Measured properties

Researchers measured Mg3Al2(SiO4)3 (Ia-3d, garnet (pyrope), pure synthetic) and found that its density is 3.58 g/cm³.
When ZnGeAs2 (I-42d, chalcopyrite, 298 K) is measured, the density is 5.325 g/cm³.
When Yb (Im-3m, bcc, 1047 K) is measured, the density is 6.569 g/cm³.
Researchers measured Sn (β (white), bct) and found that its density is 7.31 g/cm³.
When Cr3C2 (Pnma, orthorhombic D5_10 type) is measured, the density is 6.68 g/cm³.
Researchers measured K2SnO3(H2O)3 and found that its density is 3.2 g/cm³.
When Cu2Cl(OH)3 (atacamite) is measured, the density is 3.76 g/cm³.
Researchers measured KInSnSe4 (α, tetragonal) and found that its density is 4.353 g/cm³.
When SiO2 (C2/c, coesite, X-ray density) is measured, the density is 2.92 g/cm³.
Researchers measured Cr (fibre or wire) and found that its density is 7.2 g/cm³.
Researchers measured K2Cr2O7 (triclinic, 298 K) and found that its density is 2.676 g/cm³.
Researchers measured Cu2Se (berzelianite, cubic, specific gravity of mineral) and found that its density is 6.71 g/cm³.
Researchers measured Ca5(SiO4)2(CO3) (spurrite, given as relative density) and found that its density is 3.014 g/cm³.
When CuH (P63mc, wurtzite) is measured, the density is 6.41 g/cm³.
When VO2 (P42/mnm, C4 (rutile type)) is measured, the density is 4.65 g/cm³.
When Mg10Si3O14(OH)4 (Pnnm, superhydrous B, from X-ray cell) is measured, the density is 3.327 g/cm³.
When Ni (Fm-3m, fcc, theoretical density from lattice, 293 K) is measured, the density is 8.908 g/cm³.
When CdF2 (298 K) is measured, the density is 6.3 g/cm³.
When CaAl2(Si2Al2)O10(OH)2 (margarite, mineral specific gravity) is measured, the density is 3.04 g/cm³.
When BiOF (P4/nmm, zavaritskite, from X-ray cell) is measured, the density is 9.21 g/cm³.
When Ba6Sn7S20 (monoclinic) is measured, the density is 4.236 g/cm³.
Researchers measured MnO (manganosite) and found that its density is 5.46 g/cm³.
When Co3(AsO4)2(H2O)8 (erythrite) is measured, the density is 3.09 g/cm³.
When TaC (specific gravity relative to water, 298 K) is measured, the density is 14.5 g/cm³.